Experimental results

## Hf (hcp)
Measured results
unit cell: a = 3.195 Å, c = 5.051 Å

## K2Mg(SO4)2(H2O)6 (picromerite)
Measured results
unit cell: a = 9.06 Å, b = 12.26 Å, c = 6.107 Å

## Mn0.227Pd0.773 (long-period antiphase-domain superstructure)
Measured results
unit cell: a = 3.87 Å, c = 15.48 Å

## NiHf2
Measured results
unit cell: a = 6.405 Å, c = 5.252 Å

## Cu24As6V2S32 (P-43n, colusite)
Measured results
unit cell: a = 10.538 Å

## CaPrCoO4 (I4/mmm, K2NiF4 type)
Measured results
unit cell: a = 3.749 Å, c = 12.244 Å

## EuCu0.8Ge1.2 (P6/mmm, AlB2 type)
Measured results
unit cell: a = 4.217 Å, c = 4.432 Å

## USi3 (Pm-3m, L12 type)
Measured results
unit cell: a = 4.034 Å

## Rb2LuCl5 (powder, Cs2DyCl5 type)
Measured results
unit cell: a = 14.609 Å, b = 9.398 Å, c = 7.246 Å

## Gd(Fe0.62Mo0.38)12 (I4/mmm, ThMn12 type)
Measured results
unit cell: a = 8.6 Å, c = 4.812 Å

## LaGa2.5Al1.5 (I4/mmm, BaAl4 type, approximate composition, end of homogeneity range)
Measured results
unit cell: a = 4.29 Å, c = 11.09 Å

## I2 (orthorhombic, 110 K)
Measured results
unit cell: a = 7.136 Å, b = 4.686 Å, c = 9.784 Å

## Mg9(SiO4)4F2 (clinohumite, monoclinic)
Measured results
unit cell: a = 13.68 Å, b = 4.75 Å, c = 10.27 Å

## Zn2TiO4 (Fd-3m, spinel)
Measured results
unit cell: a = 8.462 Å

## Mg3Pb3TeP2O14 (trigonal)
Measured results
unit cell: a = 8.407 Å, c = 5.216 Å

## Zr2Al (P63/mmc, Ni2In type)
Measured results
unit cell: a = 4.894 Å, c = 5.928 Å

## PtP2 (pyrite type)
Measured results
unit cell: a = 5.694 Å

## Al2O3 (chi, cubic, cubic cell assignment)
Measured results
unit cell: a = 7.95 Å

## CaZn(OH)AsO4 (austinite)
Measured results
unit cell: a = 7.509 Å, b = 9.044 Å, c = 5.934 Å

## ZrRe2 (P63/mmc, C14)
Measured results
unit cell: a = 5.26 Å, c = 8.6 Å

## Cr5B3
Measured results
unit cell: c = 10.188 Å

## SmFeNi3B (P6/mmm, CeCo4B type, 298 K)
Measured results
unit cell: c = 6.96 Å

## RbIO3 (perovskite, cubic perovskite cell)
Measured results
unit cell: a = 4.53 Å

## Pm2O3 (monoclinic)
Measured results
unit cell: a = 14.25 Å, b = 3.66 Å, c = 8.93 Å